Measured properties

[measured] GaP (zinc-blende, X-ray density from lattice constant): density = 4.129 g/cm³